Reported measurements

formula	refractive index (measured)
K2Cr2O7 (at 589 nm)	1.738